Y₂I₂C₂ has an energy gap of 0 eV. It is a metal.

AgI (wurtzite) is characterized by an energy gap of around 3.0 eV.